In the laboratory, MgAl2O4 (Fd-3m, spinel, quenched from 1473 K) shows a unit cell of a = 8.083 Å.

According to lab measurements, Ni4Sn (tetragonal, structure uncertain) has a unit cell of a = 5.11 Å, c = 4.88 Å.

According to lab measurements, CsFeCrF6 (powder, cubic) has a unit cell of a = 10.4 Å.

According to lab measurements, Np (P4212, β, 773 K) has a unit cell of a = 4.966 Å, c = 3.387 Å.

According to lab measurements, UPb3 (Pm-3m, powder, AuCu3 type) has a unit cell of a = 4.79 Å.

In the laboratory, Sr3Eu(PO4)3 (I-43d, powder, eulytite) shows a unit cell of a = 10.124 Å.

In the laboratory, Nb2O5 (I4122, P, 298 K) shows a unit cell of a = 3.876 Å, c = 25.43 Å.

In the laboratory, Al2Gd3 (P42/mnm, Al2Zr3 type) shows a unit cell of a = 8.32 Å, c = 7.628 Å.

In the laboratory, Pr4Fe2As2Te0.88O4 (I4/mmm, 42214 type) shows a unit cell of a = 4.016 Å, c = 29.857 Å.

According to lab measurements, TiAs (P63/mmc, α, TiAs type (B_i)) has a unit cell of a = 3.647 Å.

In the laboratory, BiSeI (orthorhombic) shows a unit cell of a = 8.7 Å, b = 10.5 Å.

In the laboratory, MnF2 (P42/mnm, rutile) shows a unit cell of a = 4.88 Å.